Measured properties

formula, source, density [g/cm³]
"Ni3S4 (Fd-3m, 300 K)", experimental, 4.7458
"TiO2 (P42/mnm, rutile, white pigment)", experimental, 4.26